As measured, AlN (typical substrate material) is found to have a breakdown field of 155 kV/cm.

As measured, (Bi0.2Na0.2Ba0.2Ca0.2Sr0.2)TiO3 is found to have a breakdown field of 127 kV/cm.